Measurements on ZnRb2(SO4)2(H2O)6 (at 589 nm, least principal value, 298 K) yield a refractive index of 1.5.

Measurements on BaAl2Si2O8 (at 589 nm, celsian, natural, middle principal value) yield a refractive index of 1.6.

Measurements on Pt(NH3)2(NO2)2Cl2 (isomer with NH3 trans to NH3, middle principal value) yield a refractive index of 1.8.

Measurements on (MgCO3)3Mg(OH)2(H2O)3 (hydromagnesite, orthorhombic) yield a refractive index of 1.5.

By experiment, one obtains for Na4P2O7(H2O)10 (C2/c, at 589 nm, monoclinic, middle principal value) a refractive index of 1.5.

Measurements on BN (hexagonal (h-BN), in the basal plane) yield a refractive index of 2.1.

Measurements on CaF2 (at 767.8 nm, synthetic, 328 K) yield a refractive index of 1.4.

Measurements on Al2(SO4)3(H2O)18 (at 589 nm, alunogenite, monoclinic) yield a refractive index of 1.5.

Measurements on K2Pt(NO2)6 yield a refractive index of 1.7.

Measurements on Ca3Fe2(SiO4)3 (at 589 nm, andradite garnet) yield a refractive index of 1.9.

By experiment, one obtains for Na2CO3(H2O)10 (Cc, at 589 nm, natron, middle principal value) a refractive index of 1.4.

By experiment, one obtains for MgFeSi2O6 (at 589 nm, least principal value) a refractive index of 1.7.

By experiment, one obtains for Se (at 1060 nm, trigonal (32), in the basal plane, 293 K) a refractive index of 2.8.

By experiment, one obtains for GaAs (zincblende) a refractive index of 3.2.

By experiment, one obtains for MgCO3(H2O)3 (at 589 nm, nesquehonite, middle principal value) a refractive index of 1.5.

By experiment, one obtains for As8S9 (C2/c, at 589 nm, alacranite, least principal value) a refractive index of 2.4.

Measurements on HfO2 (film, nominal value for optical coatings) yield a refractive index of 1.9.

By experiment, one obtains for Al2O3 (at 3800 nm, sapphire) a refractive index of 1.7.

By experiment, one obtains for Mn(OH)2 (at 589 nm, pyrochroite) a refractive index of 1.7.

By experiment, one obtains for ZrSiO4 (at 589 nm, zircon, along c) a refractive index of 2.

By experiment, one obtains for (NaPO3)3(H2O)6 (at 589 nm, least principal value) a refractive index of 1.4.

Measurements on SbTaO4 (at 589 nm, stibiotantalite, least principal value) yield a refractive index of 2.4.

By experiment, one obtains for PtCl2Br2 (at 589 nm, only one index listed) a refractive index of 2.1.

By experiment, one obtains for LiGaO2 (at 620 nm, least principal value) a refractive index of 1.7.